{"formula": "Fe (Im-3m, α, bcc, ferromagnetic range, for Mn)", "source": "experimental", "activation energy of diffusion [kJ/mol]": 233.6}
{"formula": "SiO2 (quartz, for Na, along c)", "source": "experimental", "activation energy of diffusion [kJ/mol]": 103}
{"formula": "Ce (polycrystal, γ, for Ce, 801 to 965 K)", "source": "experimental", "activation energy of diffusion [kJ/mol]": 153.2}
{"formula": "Th (Fm-3m, fcc, for Th)", "source": "experimental", "activation energy of diffusion [kJ/mol]": 319.7}
{"formula": "CdO (for Cd)", "source": "experimental", "activation energy of diffusion [kJ/mol]": 328.18}
{"formula": "Ni0.494Co0.506 (57Co tracer, for Co, 853 to 1253 K)", "source": "experimental", "activation energy of diffusion [kJ/mol]": 254.1}
{"formula": "Fe (for Sn, 1073 to 1183 K)", "source": "experimental", "activation energy of diffusion [kJ/mol]": 221.9}
{"formula": "Zn (for Ga, in the basal plane, 513 to 676 K)", "source": "experimental", "activation energy of diffusion [kJ/mol]": 76}